Cu (film, at 5000 nm, evaporated) by measurement -> reflectance 99 %
Rh (at 800 nm, polished, near-normal incidence) by measurement -> reflectance 81 %
CuFe2S3 (at 546 nm, isocubanite, natural mineral, polished section) by measurement -> reflectance 35 %
Fe3O4 (at 650 nm, magnetite, natural mineral) by measurement -> reflectance 20 %
Ge (at 532 nm, 300 K) by measurement -> reflectance 50 %
FeAs2 (at 540 nm, löllingite, maximum) by measurement -> reflectance 54 %
Al (at 385 nm) by measurement -> reflectance 92 %
PbCuAsS3 (Pmn21, at 400 nm, seligmannite, R2 polarisation) by measurement -> reflectance 34 %
V2TiO5 (at 546 nm, berdesinskiite, lower value of bireflectance pair) by measurement -> reflectance 20 %
FeS2 (Pa-3, at 370 nm, pyrite, in air, mean of natural samples) by measurement -> reflectance 37 %
TlCl (at 50000 nm, polished surface) by measurement -> reflectance 3 %
PdBi (at 700 nm, sobolevskite, R1, lower reflectance of anisotropic grain) by measurement -> reflectance 61 %